Values from experiment

- Tl2Cr2O7: unit cell (lab-measured) a = 7.665 Å, b = 7.331 Å, c = 7.404 Å
- UNi5 (face-centered cubic): unit cell (lab-measured) a = 6.783 Å
- PbGa6Te10 (rhombohedral): unit cell (lab-measured) c = 17.732 Å
- N (β, hexagonal, 35 K): unit cell (lab-measured) a = 4.039 Å, c = 6.67 Å
- DyFe11TiC (I4/mmm, ThMn12 type): unit cell (lab-measured) a = 8.57 Å, c = 4.79 Å
- Be2Nb3 (P4/mbm): unit cell (lab-measured) a = 6.5 Å, c = 3.36 Å
- Ti5Se8 (monoclinic): unit cell (lab-measured) a = 6.19 Å
- GdFe10.5Ti1.5 (I4/mmm, polycrystal, ThMn12 type, as-quenched melt-spun ribbon, nominal composition): unit cell (lab-measured) a = 8.5 Å, c = 4.8 Å